Q: What activation energy of diffusion has been measured for W (for Th)?
A: 5.206 eV.

Task: give the experimental result for K0.27Na0.73AlSi3O8 (alkali feldspar, in air, for Sr, along perpendicular to [010]).
Answer: activation energy of diffusion 3.8763 eV

Task: give the experimental result for Fe (approximate value, pure iron, for Cu).
Answer: activation energy of diffusion 3 eV

Q: What activation energy of diffusion has been measured for SiO2 (amorphous, film, Ga oxide vapour source, for Ga)?
A: 4.17 eV.

Q: What activation energy of diffusion has been measured for Zr (β, for N, 1193 to 1913 K)?
A: 1.3313 eV.

Q: What activation energy of diffusion has been measured for Si (intrinsic, via acceptor (negatively charged) point defects, for As)?
A: 4.1 eV.

Q: What activation energy of diffusion has been measured for KCl (in vacuum, for OH, 670 to 788 K)?
A: 2 eV.

Task: give the experimental result for Cd (P63/mmc, polycrystal, hcp, for Cd, 473 to 553 K).
Answer: activation energy of diffusion 0.81 eV